- Ag (at 589 nm): refractive index (measured) 0.15
- K3Li2Nb5O15 (at 532.1 nm, point group 4mm, along c): refractive index (measured) 2.198
- BeAl2O4 (at 589 nm, chrysoberyl, average over directions): refractive index (measured) 1.74
- NaAlSi3O8 (at 589 nm, plagioclase, heat-treated albite, after heat treatment, disordered, least principal value): refractive index (measured) 1.5273
- KH2PO4: refractive index (measured) 1.49
- La(OH)3 (at 589 nm, only one index listed): refractive index (measured) 1.76
- Cs11(WO3)5F11(H2O)5 (at 589 nm, optically isotropic): refractive index (measured) 1.601
- CaTe3O8 (C2/c, at 589 nm, carlfriesite, middle principal value): refractive index (measured) 2.095
- YF3 (at 589 nm, least principal value): refractive index (measured) 1.539
- EuO (at 589 nm): refractive index (measured) 2.35
- NH4H2AsO4 (at 750 nm, along c): refractive index (measured) 1.5179
- La3BO6 (at 589 nm, greatest principal value): refractive index (measured) 1.953